Table 9. Band gap of some solids
Material	E_g (eV)
U3Cu3Sn4	0
uranium diboride (UB2)	0